Values from experiment

| compound | bond length [Å], measured |
|---|---|
| KH (for K-H) | 2.9 |
| CaBiOF(CO3) (kettnerite, four equal Bi-O distances, for Bi-O) | 2.3 |